Measured properties

According to lab measurements, HfB2 (hexagonal) has a linear thermal expansion coefficient of 7.6 10⁻⁶/K.